The band gap is 0 eV for NbPbS3 and 2.49 eV for Cu2BaGeS4.